formula, source, activation energy of diffusion [kJ/mol]
"Mo0.3Ti0.7 (polycrystal, for U, 1173 to 1673 K)", measured, 314